Reported measurements

| formula | unit cell, measured |
|---|---|
| Sb2S1.5Se1.5 (powder) | a = 11.49 Å, b = 3.93 Å, c = 11.39 Å |
| AuSn (P63/mmc, NiAs type, 298 K) | a = 4.322 Å, c = 5.523 Å |
| TiC0.42N0.46 (Fm-3m, polycrystal, NaCl type) | a = 4.269 Å |
| La0.65Pr0.35Ni3.55Co0.75Mn0.4Al0.3 | a = 5.037 Å, c = 4.021 Å |
| Mg2SnO4 (spinel) | a = 8.597 Å |
| Na0.5Pb1.75GeSe4 (cubic) | a = 14.662 Å |
| S (orthorhombic) | a = 10.501 Å, b = 12.946 Å |
| (NH4)2Mo3O10 | a = 13.182 Å, b = 7.589 Å, c = 9.286 Å |